Measured properties

- TeO2 (paratellurite, from elastic constants and density, along [001]): longitudinal speed of sound (experimental) 4200 m/s
- Ni (Fm-3m, fcc, 293 K): longitudinal speed of sound (experimental) 5810 m/s
- Al2O3 (sapphire, approximate value, along c): longitudinal speed of sound (experimental) 11000 m/s
- SiO2 (quartz, along a): longitudinal speed of sound (experimental) 5730 m/s
- Pr (hexagonal): longitudinal speed of sound (experimental) 2700 m/s
- Ni (quasi-longitudinal, bicrystal grain 1, parallel to the interface): longitudinal speed of sound (experimental) 6010 m/s
- Pd (Fm-3m, fcc, 293 K): longitudinal speed of sound (experimental) 4540 m/s
- Pu (monoclinic, 303 K): longitudinal speed of sound (experimental) 2250 m/s
- Zn4Si2O7(OH)2(H2O) (hemimorphite, near a-c plane; along = direction cosines, along [-0.767,0.015,-0.641], 298 K): longitudinal speed of sound (experimental) 5600 m/s
- Li (Im-3m, bcc, 293 K): longitudinal speed of sound (experimental) 6030 m/s
- H2O (polycrystal, ice, natural Antarctic ice sheet, upper refracting layer, field measurement, 247.65 K): longitudinal speed of sound (experimental) 3850 m/s
- BeO (ceramic, 99.5% pure, density 2.86 g/cm3): longitudinal speed of sound (experimental) 11700 m/s
- Cu: longitudinal speed of sound (experimental) 4900 m/s
- Cu (293 K): longitudinal speed of sound (experimental) 4600 m/s
- Zn4Si2O7(OH)2(H2O) (hemimorphite, near a-b plane; along = direction cosines, along [-0.998,-0.042,0.040], 298 K): longitudinal speed of sound (experimental) 5060 m/s
- Al55Li35.8Cu9.2 (icosahedral quasicrystal): longitudinal speed of sound (experimental) 6400 m/s